Values from experiment

Task: give the experimental result for NbF3.
Answer: density 4 g/cm³